Experimental results

| compound | size of the valence band offset [eV], experimental |
|---|---|
| ZrO2 (film, with Si, Si's edge is higher) | 3.15 |
| CuBr (with GaAs, GaAs's edge is higher) | 0.85 |